formula & method & heat of fusion [kcal/mol] \\
\hline
KNO3 & experiment & 2.6 \\
YbTl3 (Pm-3m, AuCu3 type) & experiment & 9.71 \\
N2O (solid) & experiment & 1.555 \\
NaCl & experiment & 6.7 \\